Values from experiment

MgO (high-temperature limit) | experimental | Grüneisen parameter 1.54
Fe2SiO4 (Fd-3m, spinel, thermodynamic gamma from measured heat capacity) | experimental | Grüneisen parameter 1.29
Fe (Fe I) | experimental | Grüneisen parameter 1.68
MnF2 (P42/mnm, rutile, thermodynamic, from Hill average bulk modulus, 298 K) | experimental | Grüneisen parameter 0.617
Kr (Fm-3m, fcc, average over all phonon modes) | experimental | Grüneisen parameter 3
NaCl (Fm-3m, rock salt, from expansion, bulk modulus and heat capacity, 298 K) | experimental | Grüneisen parameter 1.59
NaCl (300 K) | experimental | Grüneisen parameter 1.59
Bi2Te3 (along c, 300 K) | experimental | Grüneisen parameter 1.86
TlI (Cmcm, orthorhombic, macroscopic) | experimental | Grüneisen parameter 3.27
InSb | experimental | Grüneisen parameter 0.8
NaAlSi2O6 (thermal Grüneisen parameter; approximate composition) | experimental | Grüneisen parameter 1.06
Fe2O3 | experimental | Grüneisen parameter 1.99
Mo (at normal volume (V/V0 = 1)) | experimental | Grüneisen parameter 1.58
UO2 (Fm-3m, ceramic, fluorite, corrected to full density, 300 K) | experimental | Grüneisen parameter 1.97
MgO (200 K) | experimental | Grüneisen parameter 1.55
RbCl (Fm-3m, rock salt, 298 K) | experimental | Grüneisen parameter 1.629
Nb (298 K) | experimental | Grüneisen parameter 1.6
Co | experimental | Grüneisen parameter 1.95
NaCl (Fm-3m, halite) | experimental | Grüneisen parameter 1.56
Mg2Ge (high-temperature value) | experimental | Grüneisen parameter 1.38
U (at normal volume (V/V0 = 1)) | experimental | Grüneisen parameter 1.83
Ge (235 K) | experimental | Grüneisen parameter 0.76
NaBr (Fm-3m, rock salt, 298 K) | experimental | Grüneisen parameter 1.697
PbF2 (Fm-3m, fluorite, low-temperature limit) | experimental | Grüneisen parameter 0.8